Mo₄P₃ has a band gap of 0 eV. It is a metal.

TlMo₆O₁₇ has no band gap: it is a metal.

Mo₆Te₈ is a metal, with no band gap.

Molybdenum monoboride (MoB) is a metal, with no band gap.